CdIn2Se2S2's band gap is around 1.95 eV.

Another example is Cd(InTe2)2, with a band gap of about 1.15 eV.